Measured properties

- Ba3MgTa2O9 (Pm-3m, disordered cubic perovskite, at 10 GHz): static permittivity (lab-measured) 26
- ZrTiO4 (ceramic, at 8.3 GHz): static permittivity (lab-measured) 42.4